Experimental results

formula, source, refractive index
(NH4)2BeF4 (least principal value), experimental, 1.4
"PbCrO4 (P21/c, at 671 nm, crocoite, middle principal value)", experimental, 2.4